Reported measurements

composition & method & heat of adsorption [kJ/mol] \\
\hline
Pt ((111) face, dissociative adsorption, approximate average of several data, for H2) & experiment & 70 \\
Ni ((111) face, initial heat, low coverage, for CO) & experiment & 111 \\
Ni ((111) face, desorption energy from fit to surface lifetime, for CO, 300 K) & experiment & 125 \\
FeAsO4 (powder, butadiene, weak adsorption sites, for C4H6) & experiment & 42 \\
Pd (for CO) & experiment & 146 \\
Ru ((001) face, desorption energy, low coverage, approximate, for H2) & experiment & 110 \\
Ag (dissociative adsorption, unpromoted surface, for O2) & experiment & 123 \\
C (powder, graphite, benzene, low coverage, graphitised carbon black, for C6H6) & experiment & 42 \\